Reported measurements

- Rh (atomisation enthalpy at 25 C, 298 K): cohesive energy (experimental) 556 kJ/mol
- Re (atomization enthalpy at 0 K, 0 K): cohesive energy (experimental) 775 kJ/mol
- Li (sublimation energy to atomic gas): cohesive energy (experimental) 155 kJ/mol
- Bi (standard enthalpy of atomisation at 298.15 K, 298 K): cohesive energy (experimental) 207 kJ/mol
- Ta (0 K): cohesive energy (experimental) 781 kJ/mol
- Mg(OH)2 (atomisation enthalpy at 298 K, 298.15 K): cohesive energy (experimental) 2010 kJ/mol
- Rh (standard enthalpy of atomisation from the element's standard state, not 0 K energy): cohesive energy (experimental) 557 kJ/mol
- Cu (enthalpy of atomisation, 298 K): cohesive energy (experimental) 339 kJ/mol
- Pa (enthalpy of atomization at 298.15 K, 298.15 K): cohesive energy (experimental) 607 kJ/mol
- Re (enthalpy of atomization at room temperature, 298 K): cohesive energy (experimental) 776 kJ/mol
- CaO: cohesive energy (experimental) 1060 kJ/mol
- Si (Fd-3m, diamond structure, enthalpy of atomisation): cohesive energy (experimental) 456 kJ/mol
- KF (atomization energy of the solid, per formula unit): cohesive energy (experimental) 735 kJ/mol
- Pa (atomisation enthalpy at 298 K, 298 K): cohesive energy (experimental) 607 kJ/mol
- Cs (enthalpy of atomisation at 298 K, not 0 K, 298 K): cohesive energy (experimental) 78 kJ/mol
- In (standard enthalpy of atomisation at 298.15 K, 298 K): cohesive energy (experimental) 240 kJ/mol
- Sn (I41/amd, tetragonal, heat of atomization at 298 K, 298 K): cohesive energy (experimental) 302 kJ/mol
- LiI (atomisation enthalpy at 298 K, 298.15 K): cohesive energy (experimental) 537 kJ/mol
- LiI: cohesive energy (experimental) 529 kJ/mol
- La (P63/mmc, hcp, standard enthalpy of atomisation): cohesive energy (experimental) 417 kJ/mol
- Al (enthalpy of atomization at 298 K, 298 K): cohesive energy (experimental) 324 kJ/mol
- W (enthalpy of atomisation at 298.15 K, 298 K): cohesive energy (experimental) 851 kJ/mol
- C (enthalpy of atomization): cohesive energy (experimental) 713 kJ/mol
- Na (enthalpy of formation of monatomic gas at 298 K, 298 K): cohesive energy (experimental) 108 kJ/mol